Reported measurements

Researchers measured Nb and found that its unit cell is a = 3.294 Å. Researchers measured Pb3P2S8 (cubic) and found that its unit cell is a = 10.925 Å. Researchers measured ZnTm2S4 (olivine type) and found that its unit cell is c = 6.263 Å. When AlMg3Pt2 (Fd-3m, ordered NiTi2 type) is measured, the unit cell is a = 11.802 Å. When CuLi2Fe(CN)6 (J2_1 or related) is measured, the unit cell is a = 9.98 Å. When Na2Mg(MoO4)2(H2O)2 (powder, triclinic) is measured, the unit cell is a = 6.007 Å, b = 7.382 Å, c = 5.796 Å. When SrCr2Fe10O19 (P63/mmc, magnetoplumbite, along c, 298 K) is measured, the unit cell is c = 22.94 Å. Researchers measured KSn2F5 (monoclinic) and found that its unit cell is a = 9.86 Å, b = 4.208 Å, c = 7.286 Å. Researchers measured NaUF5 (KUF5 type) and found that its unit cell is a = 14.71 Å, c = 9.77 Å. Researchers measured NiSe1.07 (P63/mmc, powder, NiAs type, 293 K) and found that its unit cell is a = 3.649 Å, c = 5.341 Å. When LiCu2O2 (P42/nmc) is measured, the unit cell is a = 5.719 Å, c = 12.401 Å. Researchers measured KNb8O14 and found that its unit cell is a = 9.352 Å, b = 10.268 Å, c = 5.929 Å.